Values from experiment

## CeTl3 (Pm-3m, AuCu3 type, 298 K)
Lab-measured results
formation enthalpy: -43 kcal/mol

## CoO (crystalline, 298 K)
Lab-measured results
formation enthalpy: -58 kcal/mol

## K2Al2Si6O16 (adularia, 298 K)
Lab-measured results
formation enthalpy: -1920 kcal/mol

## CsH (Fm-3m, NaCl type)
Lab-measured results
formation enthalpy: -12 kcal/mol

## TiB2 (298 K)
Lab-measured results
formation enthalpy: -72 kcal/mol

## VI3 (298 K)
Lab-measured results
formation enthalpy: -67 kcal/mol

## Sb2O3
Lab-measured results
formation enthalpy: -163 kcal/mol

## TaAl (298 K)
Lab-measured results
formation enthalpy: -19 kcal/mol

## Ca3Al2O6 (amorphous, glass, 298 K)
Lab-measured results
formation enthalpy: -848 kcal/mol

## CrN (Fm-3m, B1, 298 K)
Lab-measured results
formation enthalpy: -30 kcal/mol

## C (Fd-3m, diamond, 298 K)
Lab-measured results
formation enthalpy: 0.44 kcal/mol

## Na2O (298 K)
Lab-measured results
formation enthalpy: -99 kcal/mol

## NaH2PO3(H2O)2.5 (298 K)
Lab-measured results
formation enthalpy: -455 kcal/mol

## ThOBr2 (298 K)
Lab-measured results
formation enthalpy: -270 kcal/mol

## PbSO4(PbO)3 (298 K)
Lab-measured results
formation enthalpy: -403 kcal/mol

## Na2WO4 (298 K)
Lab-measured results
formation enthalpy: -369 kcal/mol